## CuSO4(H2O)5 (Cu chain sublattice at (0,0,0), ordering in applied field)
Experimental results
Néel temperature: 0.1 K

## MnS (α)
Experimental results
Néel temperature: 160 K

## Lu2Fe17 (P63/mmc, hexagonal, onset of incommensurate helimagnetic order)
Experimental results
Néel temperature: 275 K

## HoFeO3 (Pnma, orthorhombic perovskite, canted, weak ferromagnetism)
Experimental results
Néel temperature: 639 K

## CuSe2O5
Experimental results
Néel temperature: 17 K

## Cu2FeSnS4 (I-42m, stannite)
Experimental results
Néel temperature: 7 K

## Bi0.55Ca0.45MnO3 (polycrystal, bulk sample, approximate value)
Experimental results
Néel temperature: 153 K

## Tb0.914Y0.086
Experimental results
Néel temperature: 213 K